Laboratory data

Measurements on I2Sb2F11 (within I2+ cation, for I-I) yield a bond length of 2.56 Å.
By experiment, one obtains for Eu (for Eu-Eu, 298 K) a bond length of 3.96 Å.
Measurements on XeF4 (P21/c, monoclinic, not corrected for thermal motion, for Xe-F) yield a bond length of 1.94 Å.
Measurements on K2OsO2Cl4 (I4/mmm, tetragonal, for Os-Cl) yield a bond length of 2.379 Å.
By experiment, one obtains for WO3 (P-1, β, triclinic, shortest bond of W(1) site, W(1)-O(5), for W-O, 298 K) a bond length of 1.751 Å.
By experiment, one obtains for HgS (four-coordinate structure, for Hg-S) a bond length of 2.53 Å.
Measurements on Pt (Fm-3m, fcc, for Pt-Pt, 100 K) yield a bond length of 2.77 Å.
Measurements on MgS (Fm-3m, NaCl type, mean octahedral M-X distance, for Mg-S) yield a bond length of 2.602 Å.
Measurements on Cu0.335Se0.582(HSeO3)2CuCl3(H2O)3 (Pna21, shortest, Se3 site in SeO3 pyramid, for Se-O, 296 K) yield a bond length of 1.66 Å.
Measurements on MgSe (Fm-3m, NaCl type, for Mg-Se) yield a bond length of 2.74 Å.
Measurements on Ga2Te5 (I4/m, tetragonal, for Te-Te) yield a bond length of 3.03 Å.
By experiment, one obtains for Tm (P63/mmc, A3 (hcp), shorter of two near-neighbour distances, for Tm-Tm, 298 K) a bond length of 3.447 Å.
By experiment, one obtains for (As2O5)3(H2O)5 (tetrahedral As site, for As-O) a bond length of 1.693 Å.
Measurements on InSb (F-43m, zincblende, for In-Sb) yield a bond length of 2.81 Å.
By experiment, one obtains for Na8(AlSiO4)6(BH4)2 (P-43n, powder, sodalite, for Na-O) a bond length of 2.34 Å.
Measurements on BaFI (P4/nmm, PbFCl type, to four I, for Ba-I) yield a bond length of 3.58 Å.